Values from experiment

Ag (in helium, 1182 K) | measured | mean surface energy 1.14 J/m²
Be (in helium, 973 K) | measured | mean surface energy 1 J/m²
Au (generally measured at elevated temperature) | measured | mean surface energy 1.3 J/m²
Cu (at melting point, in vacuum) | measured | mean surface energy 1.52 J/m²